Values from experiment

- Ba2NaNb5O15 (orthorhombic, subcell, true c is doubled, 298 K): unit cell (lab-measured) c = 3.995 Å
- CeSI (α): unit cell (lab-measured) a = 7.33 Å, b = 7.05 Å, c = 14.35 Å
- K2PdF6 (powder, hexagonal): unit cell (lab-measured) a = 5.717 Å, c = 4.667 Å
- NaAl(SiO3)2 (jadeite, 298 K): unit cell (lab-measured) a = 9.409 Å, b = 8.564 Å, c = 5.22 Å
- W (Im-3m, bcc, 298 K): unit cell (lab-measured) a = 3.165 Å
- Yb5Si3: unit cell (lab-measured) a = 8.23 Å
- MgSiO3 (orthoenstatite, axis setting with b longest): unit cell (lab-measured) a = 8.829 Å, b = 18.22 Å, c = 5.192 Å
- Mn3Al2(SiO4)3 (Ia-3d, spessartine): unit cell (lab-measured) a = 11.63 Å